{"formula": "CsFeF3 (site with smaller splitting, for Fe, 298 K)", "source": "measured", "quadrupole splitting [mm/s]": 0.47}
{"formula": "FeSi2 (α, first of two fitted doublets, for Fe)", "source": "measured", "quadrupole splitting [mm/s]": 0.47}
{"formula": "Fe3.15Ni17.85Sn2B6 (polycrystal, τ, site IV, for Fe, 300 K)", "source": "measured", "quadrupole splitting [mm/s]": 1.15}
{"formula": "Be3Al2Si6O18 (P6/mcc, powder, beryl (emerald), dilute Fe2+ impurity at Al site, natural Goiás emerald, for Fe, 298 K)", "source": "measured", "quadrupole splitting [mm/s]": 2.71}